Measured properties

composition	unit cell (experimental)
BaNaPO4 (P-3m1, glaserite type)	a = 5.622 Å, c = 7.259 Å
NH4FeF4 (powder, tetragonal, cell with doubled a also possible)	a = 3.785 Å, c = 6.363 Å
PbCl2 (cotunnite)	a = 7.619 Å, b = 9.043 Å, c = 4.534 Å
La0.5Sr0.5Co0.5Al0.3Fe0.2O2.69 (Pm-3m, ceramic, cubic perovskite, slow cooled)	a = 3.827 Å
PtBi (P63/mmc, NiAs type)	a = 4.31 Å, c = 5.49 Å
Ti0.9Nb0.1C	a = 4.324 Å
V2B(PO4)3 (hexagonal)	a = 13.988 Å, c = 7.452 Å
LuF3 (powder, YF3 type)	a = 6.15 Å, b = 6.762 Å, c = 4.468 Å
Th0.026U0.974Be13	a = 10.259 Å
LiFePO4 (powder, olivine, 75 nm crystallites, no air exposure, 298 K)	a = 10.331 Å, b = 6.008 Å, c = 4.694 Å
KC48 (stage 4, two-layer repeat)	c = 30.98 Å
NdRuSn3 (LaRuSn3 type)	a = 9.687 Å